Laboratory data

composition & method & volume thermal expansion coefficient [10⁻⁶/K] \\
\hline
Cu (173 K) & experiment & 42 \\